Measured properties

Experiment gives LiF (Fm-3m, rock-salt) an elastic constant C12 of 43.3 GPa. Experiment gives Bi12SiO20 (cubic (BSO)) an elastic constant C12 of 30.2 GPa. Experiment gives Gd (P63/mmc, α, hcp, adiabatic, 298 K) an elastic constant C12 of 25 GPa. Experiments find that Mo (298 K) has an elastic constant C12 of 168 GPa. Experiments find that KCl (80 K) has an elastic constant C12 of 6 GPa. Experiment gives LiNbO3 (293 K) an elastic constant C12 of 56.8 GPa. Experiments find that CsF (Fm-3m, NaCl structure, adiabatic, 298 K) has an elastic constant C12 of 13.8 GPa. Experiment gives Cu (500 K) an elastic constant C12 of 118.5 GPa. Experiments find that Zn has an elastic constant C12 of 31.1 GPa. Experiments find that CeIrIn5 (295 K) has an elastic constant C12 of 41.3 GPa. Experiment gives FeSiO3 (ferrosilite (orthorhombic pyroxene), 298 K) an elastic constant C12 of 84 GPa. Experiment gives Ge (high purity, 77 K) an elastic constant C12 of 49.21 GPa.